Table 2. Band gap of some solids
Material	$E_g$ (eV)
Mg₂Ge	0.54
Cu₂SrGeS₄	2.8